CoSi2 (Fm-3m, CaF2 type) by measurement -> density 4.9 g/cm³
Li0.61Si2.37Al0.60Fe0.02P0.01O6 (virgilite) by measurement -> density 2.5 g/cm³
NaMn5Si5O14(OH)(VO3)(OH) (saneroite) by measurement -> density 3.5 g/cm³
FeGe(OH)6 (P42/n, stottite, X-ray density) by measurement -> density 3.5 g/cm³
Ba(Ca0.5Mo0.5)O3 (perovskite-type) by measurement -> density 5.8 g/cm³
C (Fd-3m, diamond, CVD and DC arc jet diamond) by measurement -> density 3.5 g/cm³
TiSi2 by measurement -> density 4 g/cm³
TiC (fibre) by measurement -> density 4.9 g/cm³